Values from experiment

## Al4SiO8 (mullite, orthorhombic, 298 K)
Measured results
density: 3.124 g/cm³